Laboratory data

composition, source, activation energy of diffusion [eV]
"Fe (dilute, paramagnetic range below 911 C, for Si, 1033 to 1184 K)", measured, 2.2
"SiO2 (amorphous, film, B2O3 vapor source, O2+N2 ambient, for B)", measured, 2.4
"MgO (given as impurity migration energy, for Ca)", measured, 2.1
"Na (at the melting temperature, for Na)", measured, 0.45
"ZnO (approximate, from trap-limited diffusion profiles of implanted Na, hydrothermally grown, for Na)", measured, 1.7
Au (for Au), measured, 1.9
"TiAl (γ, self-diffusion at high homologous temperatures, for Ti)", measured, 2.6
"AgCl (for Cl, 573 to 673 K)", measured, 1.6
Ag (for Cu), measured, 2
"Si (intrinsic diffusion conditions, for Ga)", measured, 3.5
"SiO2 (amorphous, molecular hydrogen in fused silica, for H2)", measured, 0.45
"Si (negative-vacancy component, scales with n/ni, for Sb)", measured, 4.1
"Fe (for Zn, 1072 to 1169 K)", measured, 2.7
"GaAs (for Zn, 700 to 1250 K)", measured, 2.5
"Fe (Im-3m, α, for Cu)", measured, 2.6
"Fe0.917O (polycrystal, for Fe, 973 to 1393 K)", measured, 1.3
"Fe (fcc, for Ni)", measured, 2.8
"Fe (Im-3m, α, paramagnetic range, for Cu)", measured, 2.9
"Nb (bcc, mean of literature values, for C)", measured, 1.5
"Fe (α, self-diffusion, for Fe)", measured, 3
"Fe (above 300 K, for H)", measured, 0.047
"Si (listed as O2, for O, 973 to 1513 K)", measured, 2.4
"GaAs (self-diffusion, more recent data, for Ga)", measured, 4
"Fe (for N, 748 to 898 K)", measured, 0.79
"Fe (austenite (γ, fcc), for Fe)", measured, 2.9
"V (bcc, small H concentration, for H)", measured, 0.045
"Ni (Fm-3m, fcc, lattice self-diffusion, for Ni)", measured, 2.9
"Cu (Fm-3m, fcc, first term of two-exponential fit, for Cu, 573 to 1334 K)", measured, 2.1
"Si (highest of widely scattered reports, for Si)", measured, 5.1
"Al2O3 (R-3c, α, self-diffusion, attributed to extrinsic control by Si impurity, for O)", measured, 8.2
"Si (intrinsic, neutral-vacancy component, for Sb)", measured, 3.6
"Si (above about 800 C, for N)", measured, 2.9